{"formula": "Cs2Pt(NO2)4Cl2 (isomer with Cl trans to Cl, middle principal value)", "source": "measured", "refractive index": 1.767}
{"formula": "ZnSe (at 900 nm)", "source": "measured", "refractive index": 2.503}
{"formula": "Rh(NH3)5Cl3 (Pnma, at 589 nm, orthorhombic, middle principal value)", "source": "measured", "refractive index": 1.703}
{"formula": "MnGeO3 (Pbca, at 589 nm, orthopyroxene (enstatite type), middle principal value)", "source": "measured", "refractive index": 1.833}
{"formula": "NaNO3 (R-3c, at 589 nm, calcite type, along c, 290 K)", "source": "measured", "refractive index": 1.3361}
{"formula": "Na4ClSi9Al3O24 (at 589 nm, marialite, along c)", "source": "measured", "refractive index": 1.534}
{"formula": "Sc2O3 (film, infrared)", "source": "measured", "refractive index": 1.85}
{"formula": "Ca2(CO3)F2 (Pbcn, at 589 nm, brenkite, least principal value)", "source": "measured", "refractive index": 1.525}